MgAl2O4 by measurement -> static permittivity 8.2